By experiment, one obtains for MgO a bulk modulus of 156 GPa.

Measurements on CoO (Fm-3m, rock salt, isothermal, Hill average, 303 K) yield a bulk modulus of 178 GPa.

By experiment, one obtains for MnO (Fm-3m, rocksalt (B1), Eulerian finite-strain fit, K' = 4.8) a bulk modulus of 162 GPa.

Measurements on Fe (adiabatic, Voigt-Reuss-Hill average, 298 K) yield a bulk modulus of 173 GPa.